Experiments find that ZrSi2 (orthorhombic) has a melting point of 1620 °C.
Experiments find that Ir (fcc) has a melting point of 2457 °C.
Experiment gives P (white (P4)) a melting point of 44.1 °C.
Experiments find that NiO (Fm-3m, NaCl structure, approximate) has a melting point of 1990 °C.
Experiment gives Ar (solid) a melting point of -190 °C.
Experiments find that W(OTeF5)6 has a melting point of 93 °C.
Experiment gives Na4V10O27 a melting point of 581 °C.
Experiments find that LiOH has a melting point of 473 °C.
Experiments find that Mn (δ) has a melting point of 1246 °C.
Experiment gives LuIn (incongruent (peritectic decomposition)) a melting point of 1080 °C.
Experiments find that Cu2SiS3 (incongruent) has a melting point of 900 °C.
Experiments find that MoBe12 has a melting point of 1650 °C.
Experiments find that GaP has a melting point of 1460 °C.
Experiment gives CaY4F14 a melting point of 1159 °C.
Experiments find that Pd9Si2 (incongruent (peritectic)) has a melting point of 823 °C.
Experiments find that CeBr3 (P63/m) has a melting point of 733 °C.
Experiments find that CsSnI3 has a melting point of 452 °C.
Experiments find that CdGeAs2 (crystalline state) has a melting point of 700 °C.
Experiments find that SO3 (γ) has a melting point of 16.79 °C.
Experiments find that Ag2ZnGeS4 (incongruent) has a melting point of 704 °C.
Experiment gives K2CeCl5 a melting point of 623 °C.
Experiment gives TaCl5 a melting point of 216 °C.
Experiment gives MoCl3O a melting point of 308 °C.
Experiments find that Y3Al5O12 (Ce-doped) has a melting point of 1970 °C.